Laboratory data

## Ce3In (Pm-3m, Cu3Au type, for Ce)
Measured results
effective paramagnetic moment: 2.7 μB

## Sm2O3 (from susceptibility at T, not Curie-Weiss fit, for Sm, 293 K)
Measured results
effective paramagnetic moment: 1.6 μB

## (NH4)2Ni(SO4)2(H2O)6 (for Ni, 300 K)
Measured results
effective paramagnetic moment: 3.2 μB

## NiCl2 (for Ni)
Measured results
effective paramagnetic moment: 3.3 μB

## Y3Co11B4 (P6/mmm, Ce3Co11B4 type, approximate, from Curie-Weiss susceptibility, for Co)
Measured results
effective paramagnetic moment: 2.3 μB

## USb2 (P4/nmm, for U)
Measured results
effective paramagnetic moment: 3 μB

## MnP (Curie-Weiss fit 420-660 K, for Mn, 420 to 660 K)
Measured results
effective paramagnetic moment: 2.4 μB

## U3Sn5 (polycrystal, Curie-Weiss fit above 180 K, for U)
Measured results
effective paramagnetic moment: 3.1 μB

## Ba2TbBiO6 (C2/m, polycrystal, monoclinic double perovskite, citrate pyrolysis sample, mixed Tb3+/Tb4+, for Tb)
Measured results
effective paramagnetic moment: 8.9 μB

## MnBr2 (for Mn, 70 to 180 K)
Measured results
effective paramagnetic moment: 5.8 μB

## PuBi (for Pu)
Measured results
effective paramagnetic moment: 0.8 μB

## GdSi2 (approximate, for Gd, 50 to 300 K)
Measured results
effective paramagnetic moment: 7.8 μB